Experimental results

CaBi2Nb2O9 (orthorhombic) | experimental | band gap 3.46 eV
GaAs (Cr-doped) | experimental | band gap 1.42 eV
InSb (direct, 300 K) | experimental | band gap 0.18 eV
GaN (hexagonal, direct) | experimental | band gap 3.39 eV
WS2 (layer-type structure) | experimental | band gap 1.35 eV
In2Te3 (F-43m, sphalerite, high-temperature form, 298 K) | experimental | band gap 1.04 eV
Ba4Ga4GeSe12 (tetragonal) | experimental | band gap 2.18 eV
WS2 (indirect, bulk) | experimental | band gap 1.32 eV
SiO2 (amorphous, film, PEALD, XPS) | experimental | band gap 8.9 eV
FeSb2 (thermal gap) | experimental | band gap 0.02 eV
NiNb2O6 (Pbcn, columbite-type orthorhombic) | experimental | band gap 2.2 eV
AgGaSe2 (thermal gap, 300 K) | experimental | band gap 1.8 eV